Reported measurements

Q: What unit cell has been measured for Hg0.5Pb0.5Ba2Ca2Cu3O8 (P4/mmm, tetragonal)?
A: a = 3.84 Å, c = 15.82 Å.

Task: give the experimental result for Cs2CdZnF6 (R-3m, 12L elpasolite, Cs2NaCrF6 type).
Answer: unit cell a = 6.29 Å, c = 30.3 Å

Q: What unit cell has been measured for Ga4SnS7 (monoclinic)?
A: a = 7.27 Å, b = 6.36 Å, c = 12.41 Å.

Q: What unit cell has been measured for Zn2Ag0.62H0.38P3O10(H2O)9?
A: a = 10.47 Å, b = 10.68 Å, c = 8.63 Å.

Task: give the experimental result for IrAs3 (skutterudite, 298 K).
Answer: unit cell a = 8.47 Å

Q: What unit cell has been measured for BaNa2Al4Si4O16 (banalsite, orthorhombic)?
A: a = 8.5 Å, b = 9.97 Å, c = 16.72 Å.

Q: What unit cell has been measured for Na3AlP3O9N (cubic)?
A: a = 9.27 Å.

Q: What unit cell has been measured for V6Ga0.87Sb1.13 (cubic)?
A: a = 4.9 Å.

Task: give the experimental result for Ag8GeTe2S4 (alburnite).
Answer: unit cell a = 10.4 Å

Q: What unit cell has been measured for Ga2Yb (P63/mmc, CaIn2 type)?
A: a = 4.46 Å, c = 7.2 Å.

Q: What unit cell has been measured for Al5Ru (decagonal quasicrystal, period along tenfold axis, rounded, along c)?
A: c = 16 Å.

Task: give the experimental result for TiO (fcc lattice).
Answer: unit cell a = 4.18 Å

Q: What unit cell has been measured for Mo2C (hcp)?
A: a = 3 Å.

Task: give the experimental result for CaZnSiO4(H2O) (clinohedrite).
Answer: unit cell a = 5.16 Å, b = 15.94 Å, c = 5.41 Å

Task: give the experimental result for Tb2Co7H2.7.
Answer: unit cell a = 5.01 Å, c = 38.96 Å

Task: give the experimental result for Eu2C3 (I-43d, Pu2C3 type).
Answer: unit cell a = 8.37 Å